Values from experiment

Experiment gives MgSiO3 (ceramic, at 1 MHz) a static permittivity of 6.
Experiments find that Pb0.99Ti0.99Mn0.01O2.99 (ceramic, tetragonal perovskite, isotropic value, at 1 MHz, 97.4% dense) has a static permittivity of 155.
Experiments find that BN (film, RF sputtered film) has a static permittivity of 4.
Experiment gives KBr (temperature doubtful, printed as about 20 K) a static permittivity of 4.7.
Experiment gives CaWO4 (scheelite, mineral, radio to microwave frequency, along a) a static permittivity of 11.
Experiment gives SiC (P63mc, 4H, 100 kHz to 1 MHz, along c, 298 K) a static permittivity of 10.32.
Experiments find that TeO2 (P41212, paratellurite, 300 K) has a static permittivity of 23.44.
Experiments find that PbCO3 (cerussite, field along vibration direction of middle refractive index, middle principal value) has a static permittivity of 23.2.
Experiment gives Al2O3 (at 3.6-3.8 GHz, 773 K) a static permittivity of 9.69.
Experiment gives BiFeO3 (film, (001) oriented film, approximate, along [001]) a static permittivity of 100.
Experiment gives TiO2 (tetragonal, at 23 GHz, in the basal plane, 298 K) a static permittivity of 88.
Experiment gives Hf2AlO5.5 (film, hafnium-aluminium oxide, Hf:Al ratio 2:1) a static permittivity of 12.1.
Experiments find that BaTiO3 (film, at 1 kHz, 1 um film, mainly (100)-oriented, on LaNiO3/Pt/Si) has a static permittivity of 745.
Experiments find that SiO2 (α-quartz, unclamped, along c) has a static permittivity of 4.64.
Experiment gives Ca3Nb2O8 (ceramic, at 8.6 GHz) a static permittivity of 41.
Experiments find that PbTiO3 (film, epitaxial, sputtered, on Pt on MgO, along c) has a static permittivity of 97.
Experiment gives LiH3(SeO3)2 (tensor component 11, along a, 298 K) a static permittivity of 13.
Experiments find that Al2O3 (film, spin-coated from solution) has a static permittivity of 6.9.
Experiment gives HBO2 (ceramic, II, microwave frequency, cold sintered, 94.5% dense) a static permittivity of 4.21.
Experiment gives Cu2S (chalcocite, real part at 2.45 GHz, lossy mineral sample, 473 K) a static permittivity of 15.46.
Experiments find that CdS has a static permittivity of 10.
Experiments find that Na3Li2Nb5O15 (tungsten bronze, along c) has a static permittivity of 100.
Experiment gives BeO (hexagonal) a static permittivity of 6.4.
Experiment gives ZnTe (F-43m, zincblende) a static permittivity of 10.3.
Experiment gives (NH4)2Mn2(SO4)3 (P213, langbeinite type, at 10 kHz) a static permittivity of 9.5.
Experiment gives Al2O3 (ceramic, 99.5% Al2O3, microwave substrate) a static permittivity of 9.4.
Experiment gives Al2O3 (sapphire, microwave frequencies, along c) a static permittivity of 11.5.
Experiments find that BaTiO3 (low frequency, tetragonal 4mm, in the basal plane) has a static permittivity of 3600.
Experiments find that NiNb2O6 (at 5 to 500 kHz, along a, 298 K) has a static permittivity of 16.
Experiments find that ZrO2 (film, orthorhombic, at 1 MHz, annealed in air at 1073 K, on Si with interfacial SiO2 layer) has a static permittivity of 24.5.
Experiment gives KTiOAsO4 (orthorhombic, eps22, constant stress, along Y) a static permittivity of 12.
Experiment gives BaTiO3 (P4mm, tetragonal perovskite, along c, 298 K) a static permittivity of 168.